composition, source, formation enthalpy [kJ/mol]
NiSi (298 K), experimental, -90
KCl (298 K), experimental, -436